| composition | formation enthalpy [kcal/mol], lab-measured |
|---|---|
| Pt5Se4 (298 K) | -58 |
| KAl3Si3O10(OH)2 (muscovite) | -1427.9 |
| CaSiO3 (β-wollastonite) | -390.9 |
| RbI (298 K) | -81.04 |
| MoO2 (298 K) | -139.5 |
| C8Rb (298 K) | -11.6 |
| TiF4 | -392 |
| Ni5P2 (298 K) | -103.5 |
| Na4Zr2Si3O12 (298 K) | -1519.3 |
| Ba(H2PO4)2 (298 K) | -747 |
| VCl2 (298 K) | -102 |
| AlAs | -27 |
| NH4Cl (solid, 291 K) | -74.95 |
| Pt3O4 (298 K) | -39 |
| MgMoO4 (298 K) | -341.2 |
| NH4N3 (solid) | 26.8 |
| CoCl2 (298 K) | -76.9 |
| Hg(CN)2 (298 K) | 62.8 |
| CoSO4 (298 K) | -216.6 |
| PbO2 (α, 298 K) | -63.2 |
| LaC2 (298 K) | -17 |
| CaSO4(H2O)2 (gypsum, 298 K) | -484 |
| Ca(OH)2 (rhombic) | -235.8 |
| Mn2(SO4)3 (298 K) | -635 |
| NpO2 (298 K) | -256.7 |
| YbH2 (298 K) | -42.1 |
| NaHF2 (298 K) | -216.6 |
| CuSe (A, 298 K) | -10 |
| RbOH (298 K) | -101.3 |
| FeSi2 (β-lebeauite, 298 K) | -19.4 |
| WO2 | -134 |
| SnS (298 K) | -24.3 |